Measured properties

Zr (P63/mmc, alpha, hcp) was studied experimentally, and its thermal conductivity equals 21 W/(m K). As measured, TaN (300 K) is found to have a thermal conductivity of 5.5 W/(m K).